Reported measurements

Researchers measured Ca2Mn(AsO4)2(H2O)2 (brandtite) and found that its unit cell is c = 5.66 Å. When KCa(NH2)3 is measured, the unit cell is a = 6.77 Å, b = 11.68 Å, c = 6.62 Å. When LiZnGe (P-6m2) is measured, the unit cell is a = 4.28 Å, c = 9.37 Å. Researchers measured WO3 (orthorhombic) and found that its unit cell is a = 7.29 Å, b = 7.5 Å, c = 3.83 Å. Researchers measured CdI2 (β) and found that its unit cell is c = 13.67 Å. When NdFeO3 (GdFeO3 type) is measured, the unit cell is a = 5.44 Å, b = 5.57 Å, c = 7.75 Å. Researchers measured Pd2MnIn (Fm-3m, L2_1) and found that its unit cell is a = 6.37 Å. Researchers measured Mn (I-43m, α) and found that its unit cell is a = 8.91 Å. Researchers measured Ni3Sn4 (Ni3Sn4 type, monoclinic) and found that its unit cell is c = 5.22 Å. Researchers measured Dy(OH)2Cl (1s monoclinic) and found that its unit cell is b = 3.64 Å. When NiMn2O4 (Fd-3m, cubic spinel, 298 K) is measured, the unit cell is a = 8.39 Å. When TiS2 (P-3m1, CdI2 type) is measured, the unit cell is a = 3.4 Å. Researchers measured LiK2Bi(NO2)6 (Fm-3, K3Co(NO2)6 type) and found that its unit cell is a = 10.54 Å. When Au2Pb (Fd-3m, C15 Cu2Mg type) is measured, the unit cell is a = 7.95 Å. When Ca8.80(PO4)5.34F2 (P63/m, apatite) is measured, the unit cell is a = 9.37 Å, c = 6.88 Å. When CaGe (TlI type, Amma setting) is measured, the unit cell is a = 4 Å, b = 4.58 Å, c = 10.8 Å. When ScRh3B (Pm-3m, antiperovskite) is measured, the unit cell is a = 4.08 Å. When Ba6NiMn4O15 (R32) is measured, the unit cell is a = 10.04 Å, c = 12.92 Å. Researchers measured SrY2S4 (I-43d, powder, Th3P4 type) and found that its unit cell is a = 8.5 Å. When K4Na4Al8Si8O32(H2O)10 (powder, amicite) is measured, the unit cell is b = 10.44 Å. Researchers measured MoN (Fm-3m, film, B1 (rock-salt), sputtered film, x = 1.0 in MoNx) and found that its unit cell is a = 4.22 Å. When DyAu2In (Im-3m, alpha-Fe type) is measured, the unit cell is a = 3.45 Å. When CsNiF3 (R-3m, 9R) is measured, the unit cell is a = 6.15 Å, c = 22.35 Å. Researchers measured TiSe2 (P-3m1, powder, 1T) and found that its unit cell is a = 3.54 Å, c = 6.02 Å. When Er1.17Fe4B4 (298 K) is measured, the unit cell is a = 6.99 Å. Researchers measured NiAl (stoichiometric, 298 K) and found that its unit cell is a = 2.89 Å. Researchers measured ScB12 (tetragonal) and found that its unit cell is a = 5.22 Å, c = 7.35 Å. Researchers measured Cd2SnO4 (orthorhombic) and found that its unit cell is a = 5.57 Å, b = 9.89 Å. Researchers measured Ca3SiO5 (M3, alite, monoclinic superstructure cell) and found that its unit cell is a = 33.11 Å, b = 7.04 Å, c = 18.52 Å. Researchers measured SnS2 (hexagonal, halogen-free vapor transport, 5% excess sulfur) and found that its unit cell is a = 3.65 Å, c = 5.9 Å. When (NH4)7Co4(H2O)(B2P4O15(OH)2)2(H2PO4)(HPO4) (orthorhombic) is measured, the unit cell is a = 16.92 Å, b = 10.56 Å, c = 22 Å. Researchers measured Mg0.5Mn0.5Fe2O4 (Fd-3m, ceramic, spinel, quenched from 1000 C) and found that its unit cell is a = 8.45 Å.